Nb2SC
Band gap: 0 eV

tantalum hemicarbide
Band gap: 0 eV

lanthanum carbide
Band gap: 0 eV

Sc3CoC4
Band gap: 0 eV